Q: What transition pressure has been measured for Cs (Fm-3m, fcc (Cs II), to fcc Cs III, isostructural)?
A: 4.2 GPa.

Task: give the experimental result for SrS (Fm-3m, B1, to B2 (CsCl) structure).
Answer: transition pressure 18 GPa

Task: give the experimental result for Ho2O3 (B-type monoclinic, to A-type hexagonal).
Answer: transition pressure 14.8 GPa

Q: What transition pressure has been measured for Si (Fd-3m, diamond cubic, to beta-tin structure (Si-II))?
A: 11.7 GPa.

Task: give the experimental result for TbVO4 (I41/amd, zircon, to scheelite-type).
Answer: transition pressure 6.4 GPa

Task: give the experimental result for Hf (P6/mmm, ω, to bcc).
Answer: transition pressure 71 GPa

Task: give the experimental result for Na (bcc, to fcc).
Answer: transition pressure 62 GPa

Task: give the experimental result for SiO2 (α crystal, under shock).
Answer: transition pressure 14.5 GPa

Task: give the experimental result for Hg (α (rhombohedral), to β-Hg (body-centered tetragonal), 298 K).
Answer: transition pressure 3.4 GPa

Q: What transition pressure has been measured for Hg (tI2, to mC6, 298 K)?
A: 12 GPa.

Task: give the experimental result for Y (to hR9).
Answer: transition pressure 12 GPa

Task: give the experimental result for Si (Imma, Si-XI, to Si-V (primitive hexagonal)).
Answer: transition pressure 15.6 GPa

Q: What transition pressure has been measured for NaClO4 (I, to II, 423 K)?
A: 2.77 GPa.

Q: What transition pressure has been measured for ZnS (semiconductor to metal, 298 K)?
A: 15.6 GPa.

Q: What transition pressure has been measured for P (Cmce, A17, to rhombohedral A7)?
A: 5.5 GPa.

Task: give the experimental result for Ge (hP1 (BiIn type), to oC16 (Si type), 298 K).
Answer: transition pressure 102 GPa

Q: What transition pressure has been measured for MgAl2O4 (spinel, decomposes to periclase + corundum, 1873 K)?
A: 16 GPa.

Task: give the experimental result for NaClO3 (I, to phase II, 343 K).
Answer: transition pressure 1.4906 GPa

Q: What transition pressure has been measured for H2O (ice VI, to ice VII, at triple point with liquid, 355.15 K)?
A: 2.216 GPa.

Task: give the experimental result for Se (rhombohedral, to metallic state).
Answer: transition pressure 16 GPa

Q: What transition pressure has been measured for MnGa2Se4 (defect tetragonal, to cubic NaCl-type structure, two-phase region from 12 GPa)?
A: 14 GPa.

Q: What transition pressure has been measured for AgNO3 (between modifications I and II, 425 K)?
A: 0.09807 GPa.

Q: What transition pressure has been measured for C (HCP (hexagonal), first shock transition threshold)?
A: 23 GPa.

Q: What transition pressure has been measured for BN (rhombohedral, to zincblende, onset on uploading, completed above 20 GPa)?
A: 8 GPa.

Task: give the experimental result for B (α, to γ, equilibrium, 1420 K).
Answer: transition pressure 11 GPa

Task: give the experimental result for CuAlO2 (R-3m, delafossite, to unresolved structure).
Answer: transition pressure 34 GPa

Q: What transition pressure has been measured for NiTiO3 (argon pressure medium)?
A: 31.4 GPa.

Task: give the experimental result for P (P6/mmm, simple hexagonal (P-V), to cI16 distorted bcc (P-VI)).
Answer: transition pressure 262 GPa

Q: What transition pressure has been measured for ZnO (P63mc, wurtzite, to NaCl structure, on pressure increase, 298 K)?
A: 8 GPa.

Q: What transition pressure has been measured for KSCN (between modifications I and II, 447 K)?
A: 0.1961 GPa.

Q: What transition pressure has been measured for PbF2 (Fm-3m, β, fluorite, to α-PbF2 (PbCl2 structure), static compression, approximate, 420 K)?
A: 0.1 GPa.

Task: give the experimental result for I (to monatomic metallic lattice, approximate).
Answer: transition pressure 21 GPa